Measured properties

Q: What linear thermal expansion coefficient has been measured for Al2TiO5 (ceramic, technical ceramic grade, not fully dense, 303 to 873 K)?
A: 1 10⁻⁶/K.

Q: What linear thermal expansion coefficient has been measured for ZrC (Fm-3m, B1)?
A: 6.93 10⁻⁶/K.

Q: What linear thermal expansion coefficient has been measured for Mo (293 to 1273 K)?
A: 5.45 10⁻⁶/K.

Q: What linear thermal expansion coefficient has been measured for V3Si (Pm-3n, polycrystal, A15, textured arc-cast sample, strongly anisotropic, 25.75 at.% Si, along perpendicular to cylinder axis, parallel to hearth, 19 K)?
A: -2.9 10⁻⁶/K.